Reported measurements

Fe (α, for H) was studied experimentally, and its diffusion prefactor D0 equals 0.0012 cm²/s.

As measured, Ag (for Ag, 903 to 1283 K) is found to have a diffusion prefactor D0 of 0.49 cm²/s.

Cu (for D, 703 to 913 K) was studied experimentally, and its diffusion prefactor D0 equals 0.0062 cm²/s.

As measured, Ni0.53Sb0.47 (γ, for Sb, in the basal plane, 1150 to 1373 K) is found to have a diffusion prefactor D0 of 3.4 cm²/s.